[experimental] Ba0.5Sr0.5TiO3 (film, at 100 kHz, film deposited at 25% OMR (oxygen mixing ratio), 298 K): static permittivity = 151